Measured properties

## Cr2Ge2Te6 (bulk layered crystal)
Experimental results
magnetic order: ferromagnetic